Reported measurements

compound & method & formation enthalpy [kJ/mol] \\
\hline
Mg2C3 (hexagonal, 298.15 K) & experiment & 79.5 \\
V2O5 (298 K) & experiment & -1558 \\
NbC (298.15 K) & experiment & -140.6 \\
MgCO3 (298 K) & experiment & -1110 \\
KN3 & experiment & -1.2 \\
ZrI4 (298 K) & experiment & -488.7 \\
C (diamond, 298 K) & experiment & 2 \\
EuF3 (298 K) & experiment & -1571 \\
KH (298 K) & experiment & -60 \\
MgSO4 (orthorhombic, 298 K) & experiment & -1278.2 \\
CuSeO4(H2O)5 (298 K) & experiment & -1973.3 \\
WO3 (298 K) & experiment & -841.7 \\
Mg4Al8Si2O20 (sapphirine, 298 K) & experiment & -11005 \\
Nd2S3 (298 K) & experiment & -1120 \\
SO3 (α, 298 K) & experiment & -462.4 \\
NaTl (Fd-3m, B32) & experiment & -37.6 \\
Gd2(SeO4)3(H2O)8 (298.15 K) & experiment & -5444.5 \\
Li2O2 (hexagonal) & experiment & -636 \\
CdTiO3 (298 K) & experiment & -1231.8 \\
KBO2 (extrapolated from K2O-B2O3 mixtures of lower K2O content, 298.15 K) & experiment & -995 \\
AuSe & experiment & -9.008 \\
CdSb (orthorhombic, 298 K) & experiment & -13.3 \\
TaC (298 K) & experiment & -142 \\
NaVO3 (298 K) & experiment & -1145.8 \\
NaAlSi3O8 (high albite (analbite), 298 K) & experiment & -3910 \\
RhO (298 K) & experiment & -100 \\
KAlSi2.2O6.4(H2O)1.89 (merlinoite, 298.15 K) & experiment & -3772.4 \\
Mg2SiO4 (Pnma, forsterite, 298.15 K) & experiment & -2177 \\
SrH2 (orthorhombic, 298 K) & experiment & -177.4 \\
Sr3NpO6 (298 K) & experiment & -3125.8 \\
Nd2O3 (P-3m1, A-type, 298 K) & experiment & -1809 \\
TeI4 (298.15 K) & experiment & -45.18 \\